Laboratory data

By experiment, one obtains for LaCr0.9Mg0.1O3 (powder, orthorhombic GdFeO3 type) a unit cell of a = 5.512 Å, b = 5.479 Å, c = 7.752 Å.
Measurements on LaNi (orthorhombic) yield a unit cell of a = 3.91 Å, b = 10.8 Å, c = 4.39 Å.
By experiment, one obtains for TbSe (Fm-3m, NaCl type) a unit cell of a = 5.741 Å.
By experiment, one obtains for Cs3Ta5O14 (orthorhombic) a unit cell of c = 7.391 Å.
By experiment, one obtains for SmCo4B (P6/mmm, CeCo4B type, 298 K) a unit cell of c = 6.888 Å.
By experiment, one obtains for Hg2(H2PO4)2 a unit cell of a = 6.075 Å, b = 14.503 Å.
By experiment, one obtains for NaAl(SiO3)2 (jadeite, diopside type, monoclinic) a unit cell of a = 9.409 Å, b = 8.564 Å, c = 5.22 Å.
Measurements on K2Mo6Se6 (P63/m) yield a unit cell of c = 4.481 Å.
Measurements on TiO (cF8) yield a unit cell of a = 4.18 Å.
By experiment, one obtains for La2CuO4 (K2NiO4 type, orthorhombic Cmca) a unit cell of a = 5.36 Å, b = 13.181 Å, c = 5.393 Å.
By experiment, one obtains for Ge2Te3 (hP30) a unit cell of a = 4.17 Å.
By experiment, one obtains for MnSO4 a unit cell of a = 6.845 Å, b = 8.041 Å.
By experiment, one obtains for BaHPO4 (orthorhombic) a unit cell of a = 4.619 Å, b = 14.11 Å, c = 17.13 Å.
By experiment, one obtains for Rh0.39Cr0.61 (ε hcp, quenched from 800 C) a unit cell of a = 2.665 Å, c = 4.281 Å.
By experiment, one obtains for RuAsSe (arsenopyrite type, 298 K) a unit cell of c = 6.14 Å.
By experiment, one obtains for SrB2Si2O8 (constant term of fit to thermal expansion data, at T = 0 of unstated scale) a unit cell of a = 8.158 Å, b = 7.923 Å, c = 8.918 Å.